Reported measurements

composition, source, resistivity [μΩ cm]
"ZrB2 (ceramic, hot-pressed)", experimental, 16.6
Ta (900 K), experimental, 40.1
"Pt (fcc, 293 K)", experimental, 10.5
"Ca (ideal, residual resistivity subtracted, 250 K)", experimental, 2.74
"Al (conductivity, low-frequency average, 298 K)", experimental, 2.82
"Au (polycrystal, 973.2 K)", experimental, 8.6
Cu0.5082Au0.4918 (400 K), experimental, 14.94
"Cu0.903Zn0.097 (polycrystal, 90 wt% Cu, 293 K)", experimental, 3.81
Mg (77 K), experimental, 0.6
"Fe (pure iron, approximate value, 293 K)", experimental, 9.5
"Cu (at 0 or 20 C, not specified which)", experimental, 1.72
In (273 K), experimental, 8.2
"NbC0.855 (ceramic, pressed and sintered powder, 298 K)", experimental, 135.2
"Nb0.98Ta0.02 (annealed, 293 K)", experimental, 16.8
"Sn (white tin, 273 K)", experimental, 11
"Bi (electrical conductivity, 298 K)", experimental, 110
Cu (99.9+ purity), experimental, 1.7
"Sb (polycrystal, rhombohedral, 295 K)", experimental, 41
"Bi2Sr2CaCu2O8 (Tc 83 K, along b, 120 K)", experimental, 160
Yb (100 K), experimental, 20
"Al (film, sputtered thin film, 300 K)", experimental, 2.7
"NbC (Fm-3m, ceramic, NaCl type)", experimental, 51.1
"Ni0.758Fe0.219Mo0.023 (75.5Ni-20.8Fe-3.7Mo by weight, slowly cooled)", experimental, 55
NbN (fcc), experimental, 78